In the laboratory, S (native sulfur) shows a density of 2 g/cm³.
According to lab measurements, Al (polycrystal, annealed, EC grade (1350) commercial-purity aluminium) has a density of 2.7 g/cm³.
In the laboratory, Ca3Fe2Si3O12 (garnet, demantoid (andradite)) shows a density of 3.84 g/cm³.
In the laboratory, Zr2SC shows a density of 6.2 g/cm³.